Experimental results

formula & method & refractive index \\
\hline
Na3Ce2(CO3)4F (at 589 nm, in the basal plane) & experiment & 1.728 \\
(NH4)2Th(SO4)3(H2O)5 (middle principal value) & experiment & 1.557 \\
Ge (at 2554 nm, 94 K) & experiment & 3.9886 \\
KMg3AlSi3O10F2 (at 589 nm, fluorophlogopite, synthetic mica, least principal value) & experiment & 1.522 \\
SiO2 (amorphous, at 5000 nm) & experiment & 1.342 \\
MnS (at 589 nm, 6-coordinated Mn) & experiment & 2.7 \\
NaCl (at 4000 nm) & experiment & 1.52 \\
NaAlSi2O6(H2O) (at 589 nm, analcime, natural mineral) & experiment & 1.49 \\
BaMn2FeO(Si2O7)(OH) (at 589 nm, orthoericssonite, natural, Japan, greatest principal value) & experiment & 1.888 \\
As2S3 (film, visible) & experiment & 2.66 \\
LiTaO3 (at 2000 nm, rhombohedral, along c) & experiment & 2.1115 \\
Sr1.51Ba0.26Ca0.19Na0.09K0.04Al4.12Fe0.02Si11.89O32(H2O)10.07 (P21/m, at 589 nm, brewsterite, least principal value) & experiment & 1.506 \\